When FeP (Pnma, MnP type, double helix, for Fe) is measured, the ordered moment is 0.41 μB.
When Mn(OH)2 (P-3m1, trigonal, for Mn, 4.2 K) is measured, the ordered moment is 4.9 μB.